Experimental results

By experiment, one obtains for RuBr3 (orthorhombic, RuBr3 type) a unit cell of a = 11.256 Å, b = 6.499 Å, c = 5.873 Å.
By experiment, one obtains for Bi2O2(OH)(NO3) (powder, orthorhombic) a unit cell of a = 5.388 Å, b = 5.398 Å, c = 17.136 Å.
By experiment, one obtains for Ca(UO2)4(PO4)2(OH)4(H2O)7 (phosphuranylite) a unit cell of a = 15.85 Å, b = 17.42 Å, c = 13.76 Å.
Measurements on Sr0.98AlEu0.02Si4N7 (α, orthorhombic) yield a unit cell of a = 11.717 Å.
By experiment, one obtains for FeO (nearly stoichiometric, Fe0.99-1.00O) a unit cell of a = 4.326 Å.
Measurements on NaZn13 (Fm-3c, D2_3) yield a unit cell of a = 12.284 Å.
Measurements on NdInO3 (orthorhombic perovskite) yield a unit cell of a = 5.627 Å, b = 8.121 Å, c = 5.891 Å.
By experiment, one obtains for MgNi3 (Pm-3m, AlCu3 type) a unit cell of a = 3.719 Å.
By experiment, one obtains for Pb3U8O27(H2O)10 (masuyite) a unit cell of a = 41.93 Å, b = 24.22 Å, c = 42.61 Å.
Measurements on Ta4SiTe4 (orthorhombic) yield a unit cell of b = 18.28 Å.
Measurements on Ba(ClO4)2(H2O)3 (similar to LiClO4.3H2O type) yield a unit cell of a = 7.28 Å, c = 9.64 Å.
Measurements on NiHg4 (bcc) yield a unit cell of a = 6.016 Å.
Measurements on NdBa2Cu3O6.47 (tetragonal, annealed under vacuum at 450 C) yield a unit cell of a = 3.893 Å, c = 11.882 Å.
By experiment, one obtains for Na2Zr2P2SiO12 (powder, rhombohedral) a unit cell of a = 8.9 Å, c = 22.7 Å.
Measurements on CoSb3 (Im-3, skutterudite, 298 K) yield a unit cell of a = 9.035 Å.
Measurements on Al2Cu (θ′ (tetragonal, metastable)) yield a unit cell of c = 5.8 Å.